Energy gap
- NdS: 0 eV
- Nd: 0 eV